Measured properties

| formula | thermal conductivity [W/(m K)], measured |
|---|---|
| Ca5(PO4)3(OH) (hydroxyapatite) | 1.5 |
| (Ce0.2Zr0.2Hf0.2Sn0.2Ti0.2)O2 | 1.28 |